Reported measurements

composition, source, standard entropy [J/(mol K)]
Fe0.95O (298 K), measured, 59
Ba(ClO2)2 (298.15 K), measured, 199.6
CaSO3(H2O)2 (hexagonal), measured, 184
InCl (298 K), measured, 100
CoFe2O4 (298 K), measured, 142.7
BaO (298.15 K), measured, 72.09
"Sm (R-3m, α, 298 K)", measured, 69.58
"CdSe (P63mc, wurtzite, 298 K)", measured, 80.3